The bandgap is 0 eV for BiLi and 3.76 eV for Li2CdSiS4.